Si (donor, isolated interstitial hydrogen, for H) by measurement -> defect level below the conduction band 0.16 eV
GaAs (shallow donor, Si on Ga site, for Si) by measurement -> defect level below the conduction band 0.0058 eV
GaAs (shallow donor, Ga site, for Si) by measurement -> defect level below the conduction band 0.0058 eV
CdTe (double acceptor, second charged state, for Cd vacancy complex) by measurement -> defect level below the conduction band 0.06 eV
Si (acceptor, for Re) by measurement -> defect level below the conduction band 0.07 eV
GaP (deep donor, P site, for O) by measurement -> defect level below the conduction band 0.896 eV
Si (nitrogen-related level, as-grown n-type float-zone, for N) by measurement -> defect level below the conduction band 0.28 eV
Si (acceptor, VO(0/-), n-type FZ, He irradiated, for vacancy-oxygen pair) by measurement -> defect level below the conduction band 0.163 eV
GaN (donor, electron trap in irradiated undoped n-type, for Ga interstitial) by measurement -> defect level below the conduction band 0.9 eV
SiC (film, 4H, donor, hexagonal site, CVD film, net doping 1.5e14 cm-3, for N) by measurement -> defect level below the conduction band 0.054 eV
GaP (acceptor, Ti2+/Ti3+, Ga site, for Ti) by measurement -> defect level below the conduction band 0.48 eV
Ge (donor, approximate value, for Sb) by measurement -> defect level below the conduction band 0.01 eV
SiC (P63mc, 6H, donor, for V) by measurement -> defect level below the conduction band 1.35 eV
Si (for phosphorus-vacancy complex) by measurement -> defect level below the conduction band 0.43 eV
Ge (double donor, second ionization, for Te) by measurement -> defect level below the conduction band 0.3 eV
Si (irradiated, forward-biased p-n junction, at liquid nitrogen temperature, for A center, 77 K) by measurement -> defect level below the conduction band 0.18 eV